Experimental results

When LaNi5 (P6/mmm, CaCu5 type, from unit cell) is measured, the density is 8.3 g/cm³.
When Ag3Sb is measured, the density is 9.9 g/cm³.
Researchers measured YAlO3 (orthorhombic perovskite, Nd-doped) and found that its density is 5.3 g/cm³.
When La4O4Se3 (Amm2, directly measured density) is measured, the density is 6.2 g/cm³.
When PbZnSiO4 (Pna21, larsenite) is measured, the density is 5.9 g/cm³.
Researchers measured Li2GeO3 (293 K) and found that its density is 3.5 g/cm³.
Researchers measured Ag0.942Pt0.058 (polycrystal, annealed) and found that its density is 11 g/cm³.
When NH4Br (solid, printed as specific gravity) is measured, the density is 2.4 g/cm³.
When Nd2GeO5 is measured, the density is 6.5 g/cm³.
When Be (P63/mmc, α, hcp) is measured, the density is 1.9 g/cm³.
When IrGe1.5Se1.5 (skutterudite-type, ordered anions, 298 K) is measured, the density is 8.9 g/cm³.
Researchers measured MnFe2O4 (spinel, X-ray density) and found that its density is 5 g/cm³.
Researchers measured Mg2SiO4 (olivine) and found that its density is 3.2 g/cm³.
When KAl2(AlSi3O10)(OH)2 (C2/m, muscovite-1M, calculated from X-ray cell) is measured, the density is 2.8 g/cm³.
When PuBr3 (Cmcm, PuBr3 type) is measured, the density is 6.7 g/cm³.
Researchers measured CuFe4(SO4)6(OH)2(H2O)20 (P-1, cuprocopiapite, calculated from X-ray cell) and found that its density is 2.2 g/cm³.